Laboratory data

Measurements on CoF2 (P42/mnm, rutile, 298 K) yield a standard entropy of 19.59 cal/(mol K). By experiment, one obtains for As4O6 (octahedral crystals, 298 K) a standard entropy of 51.2 cal/(mol K). Measurements on Sb2Te3 (298 K) yield a standard entropy of 56 cal/(mol K). Measurements on Fe2O3 (hematite, 298 K) yield a standard entropy of 21.5 cal/(mol K). Measurements on V2O3 (karelianite, rhombohedral, 298 K) yield a standard entropy of 23.53 cal/(mol K). By experiment, one obtains for NaNO2 (298 K) a standard entropy of 24.8 cal/(mol K). By experiment, one obtains for UN (Fm-3m, NaCl type, 298 K) a standard entropy of 15 cal/(mol K). Measurements on HgBr (298 K) yield a standard entropy of 26.4 cal/(mol K). Measurements on U3O7 (α, tetragonal, 298 K) yield a standard entropy of 59.19 cal/(mol K). Measurements on NdCl3(H2O)6 (298 K) yield a standard entropy of 99.7 cal/(mol K). Measurements on Fe (298 K) yield a standard entropy of 6.52 cal/(mol K). Measurements on K2HPO4 (298 K) yield a standard entropy of 41.99 cal/(mol K). Measurements on InI (298 K) yield a standard entropy of 31 cal/(mol K). By experiment, one obtains for GeTe (298 K) a standard entropy of 21.5 cal/(mol K). Measurements on Gd(NO3)3(H2O)6 (298 K) yield a standard entropy of 133.2 cal/(mol K). Measurements on C (Fd-3m, diamond, 298 K) yield a standard entropy of 0.59 cal/(mol K). By experiment, one obtains for VO (Fm-3m, rock-salt, 298.15 K) a standard entropy of 10.2 cal/(mol K). By experiment, one obtains for TmCl3(H2O)6 (298 K) a standard entropy of 95.5 cal/(mol K). Measurements on CaMg3(CO3)4 (huntite, 298 K) yield a standard entropy of 71.59 cal/(mol K). Measurements on SiO2 (quartz II, 298 K) yield a standard entropy of 10 cal/(mol K). Measurements on Lu2O3 (298 K) yield a standard entropy of 26.3 cal/(mol K). By experiment, one obtains for Pb3O4 (tetragonal, 298 K) a standard entropy of 50.66 cal/(mol K). By experiment, one obtains for CdCl2 (298 K) a standard entropy of 27.6 cal/(mol K). Measurements on Ba2Si3O8 (298 K) yield a standard entropy of 61.7 cal/(mol K).